Measured properties

## Al2O3 (sapphire)
Measured results
Knoop hardness: 22 GPa

## SiC
Measured results
Knoop hardness: 29 GPa

## BN ((111) face, cubic, along [11-2])
Measured results
Knoop hardness: 41.5 GPa

## Al2O3 (α, white fused abrasive grain, 12 grit)
Measured results
Knoop hardness: 20.8 GPa

## BeO
Measured results
Knoop hardness: 12.5 GPa

## Ni (film, electroplated underplate, 0.1 N load, metallographic section)
Measured results
Knoop hardness: 5.5 GPa

## TiSi2 (orthorhombic)
Measured results
Knoop hardness: 8.8 GPa

## TiB2 (ceramic, hot-pressed, HK4)
Measured results
Knoop hardness: 16.8 GPa

## SiO2 (quartz)
Measured results
Knoop hardness: 7.1 GPa

## B4C (ceramic, 0.1 kg load, grain size 10-15 um)
Measured results
Knoop hardness: 27.5 GPa

## SiC (ceramic, 0.1 kg load, commercial armor ceramic, density 3.13 g/cm3)
Measured results
Knoop hardness: 27.5 GPa

## TiC (Fm-3m, (001) face, rocksalt, along [100], 298 K)
Measured results
Knoop hardness: 19.31 GPa

## Al23O27N5 (ceramic, load 137.29 N)
Measured results
Knoop hardness: 12.3 GPa

## B6Si
Measured results
Knoop hardness: 28.7 GPa

## SiO2 (amorphous, fused silica, load 1.96 N)
Measured results
Knoop hardness: 5.6 GPa

## TaC (Fm-3m, NaCl structure, minimum over indenter orientations and crystal faces)
Measured results
Knoop hardness: 15 GPa